Values from experiment

[experimental] Ga2O3 (at 589 nm, β): refractive index = 1.95
[experimental] BaNa2Al4Si4O16 (Ibam, at 589 nm, banalsite, middle principal value): refractive index = 1.571
[experimental] AlF3 (film, wavelength not stated explicitly): refractive index = 1.34
[experimental] FePO4(H2O)2 (P21/c, at 589 nm, phosphosiderite, middle principal value): refractive index = 1.725
[experimental] Co3(BO3)2 (at 589 nm, greatest principal value): refractive index = 1.89
[experimental] InP (F-43m, zincblende, 300 K): refractive index = 3.4
[experimental] ThO2 (film, at 546 nm, 95.2 nm thick film): refractive index = 1.818
[experimental] Be(OH)2 (at 589 nm, least principal value): refractive index = 1.539
[experimental] K2SO4 (at 486.1 nm, arcanite, least principal value): refractive index = 1.4982
[experimental] SiO2 (amorphous, at 1470 nm, vitreous silica, type III silica, 1101 K): refractive index = 1.454
[experimental] PbSO4 (at 589 nm, anglesite, middle principal value, 373 K): refractive index = 1.8808
[experimental] Be3Ca4Zn2(PO4)6(H2O)9 (at 589 nm, least principal value): refractive index = 1.556
[experimental] LiAl(SiO3)2 (at 589 nm, γ, greatest principal value): refractive index = 1.522
[experimental] Zn(NH3)6Cl2 (at 589 nm, in the basal plane): refractive index = 1.539
[experimental] Nd2O3 (film, at 550 nm, deposited at 30 C): refractive index = 1.79
[experimental] HCaAsO4(H2O) (at 589 nm, middle principal value): refractive index = 1.602